Experimental results

| composition | hyperfine field [T], measured |
|---|---|
| TmFe4B (6i site, 3 B neighbours, for Fe, 300 K) | 10.5 |
| Fe2O3 (maghemite (γ), lower-field of two sextets, for Fe, 77 K) | 52.4 |
| Nd2Fe11.96Si2.04B (4e site, for Fe, 85 K) | 21.1 |
| BaFe12O19 (P63/mmc, magnetoplumbite, 4f2 site, for Fe, 298 K) | 51.7 |
| Fe3O4 (Fd-3m, magnetite, inverse spinel, octahedral B site, nearly stoichiometric corrosion product, for Fe, 300 K) | 45.83 |
| Gd3Fe5O12 (Ia-3d, powder, garnet, tetrahedral 24(d) site, for Fe, 298 K) | 40.3 |
| Pr2Fe14B (16k1 site, for Fe, 298 K) | 28.2 |
| Pd2MnSb (Fm-3m, polycrystal, L2_1, dilute 111Cd probe at Mn site, for Cd, 20 K) | 21.3 |
| CdEr2S4 (spinel, slow paramagnetic relaxation, for Er, 5 K) | 727.6 |
| FeGe (monoclinic, FeIII site, for Fe, 0 K) | 12 |
| Y3Fe5O12 (garnet, tetrahedral A site, for Fe) | 47.8 |
| Fe0.55Mn0.375Al0.075 (powder, fcc, mean of field distribution, disordered quenched alloy, nominal composition, for Fe, 298 K) | 2.687 |
| Cu0.5Co0.5Fe1.99Sm0.01O4 (Fd-3m, powder, spinel, A site, for Fe, 298 K) | 48.93 |
| Li0.5Mg0.15Cr1.25Fe1.15O4 (ceramic, spinel, octahedral B site, for Fe, 77 K) | 50.4 |
| NpN (for Np, 4.2 K) | 270 |
| Fe1.95Ge (P63/mmc, β, B8_2, 2c site, for Fe, 300 K) | 21.8 |
| YCo3FeB (6i1 site, for Fe, 78 K) | 16.1 |
| Y2Fe14B (16k2 site, for Fe, 298 K) | 29.3 |
| YCo11.8Fe0.2B6 (18h site, h3 subspectrum, for Fe, 4.2 K) | 16.5 |
| Y2Co14B (4c site, for Co, 4.2 K) | 18.6 |
| PrCo12B6 (Co in domain-wall centre, for Co, 4.2 K) | 2.2 |
| Fe2O3 (R-3c, hematite, natural hematite in quarry trachyte, for Fe, 293 K) | 50.4 |
| Fe3P (powder, tetragonal, subspectrum SS7, ball-milled nanocrystalline multiphase powder, for Fe) | 15.5 |
| Fe (Im-3m, powder, α, unreacted Fe in ball-milled Fe-Al powder, for Fe, 298 K) | 32.93 |
| YFe2 (first of two Fe subspectra, for Fe) | 21.2 |
| Fe (film, α, 500 nm 57Fe layer on zirconium alloy, before irradiation, for Fe) | 33.1 |
| Fe3O4 (Fd-3m, inverse spinel, B site, above Verwey transition, for Fe) | 46.1 |
| Y2Co14B (16k2 site, for Co, 4.2 K) | 15.84 |
| Fe2TiO5 (powder, pseudobrookite, orthorhombic, first of two site distributions, site not assigned, for Fe, 25 K) | 38.5 |
| MgO (Fe3+ impurity in MgO host, for Fe, 1.3 K) | 55 |
| Gd3Fe5O12 (garnet, octahedral B site, for Fe) | 55 |
| Gd3Fe5O12 (Ia-3d, powder, garnet, octahedral 16(a) site, for Fe, 298 K) | 49.3 |